Laboratory data

[measured] GaAs ((100) face, n-type, with Er): Schottky barrier for electrons = 0.85 eV
[measured] InP (vacuum-cleaved surface, with Ag, 298 K): Schottky barrier for electrons = 0.54 eV
[measured] GaAs ((100) face, n-type, no interlayer, with Al): Schottky barrier for electrons = 0.85 eV
[measured] Si ((111) face, n-type, cleaved surface, with Ni): Schottky barrier for electrons = 0.7 eV
[measured] GaAs (n-type; average where reported values spread, with Ru, 300 K): Schottky barrier for electrons = 0.87 eV